According to lab measurements, MoO2 (O 1s, average of database entries, for O) has a core-level binding energy of 530.5 eV.
According to lab measurements, AlF1.9(OH)1.1(H2O) (powder, 1s, main component, charge reference C 1s 285 eV, for F) has a core-level binding energy of 687.1 eV.
In the laboratory, La2O3 (3d5/2, for La) shows a core-level binding energy of 833.7 eV.
In the laboratory, Fe2O3 (O 1s, for O) shows a core-level binding energy of 530 eV.
According to lab measurements, TiO2 (film, Ti 2p main peak, Ti(IV); nanocrystalline powder film, mostly anatase, annealed at 450 C, for Ti) has a core-level binding energy of 458.7 eV.
According to lab measurements, Mo (3d3/2, for Mo) has a core-level binding energy of 230 eV.
According to lab measurements, CaO (powder, cubic, O 1s, lowest-energy fitted component, assigned to lattice O2-, for O) has a core-level binding energy of 530.65 eV.
In the laboratory, Zn (3s1/2, for Zn) shows a core-level binding energy of 137 eV.